Reported measurements

Measurements on ZrCo2Zn20 (Fd-3m) yield a Curie-Weiss temperature of -96 K.

Measurements on HoB12 yield a Curie-Weiss temperature of -23 K.